Measured properties

formula	size of the valence band offset (measured) [eV]
GaAs (with Ge)	0.55
Ge (p-Ge on n- or p-GaAs, with GaAs)	0.55